Laboratory data

formula	elastic constant C44 (measured) [GPa]
Fe2SiO4 (fayalite (olivine), adiabatic, recommended values, 298 K)	32.3
CdF2 (Fm-3m, fluorite, 300 K)	21.7